compound	heat of fusion (experimental) [kJ/mol]
H2O (ice, at 273 K)	6.01
TbI3	57.3
SeO2	17.6
Mg	8.7
HNO3 (solid)	10.47
Si	50.21
Ni	16.9
NH3 (solid, at melting point)	5.656
OsO4	14.27
H2S	2.378
MgF2	56.9
NbF5	12.23
Li2SiO3	28
V	20.9
Na	2.636
Np (γ)	3.1986